formula	band gap (experimental) [eV]
Cs2ZnGe3S8 (monoclinic)	3.32
GaN (direct, at low temperature)	3.5
AlN (approximate, 298 K)	6.2
Bi2O3	2.9
AgPbBiSe3 (cubic)	0.48
InP (77 K)	1.41
PbTe (Fm-3m, NaCl type, direct, 298 K)	0.29
PbSe (direct at L, 0 K)	0.16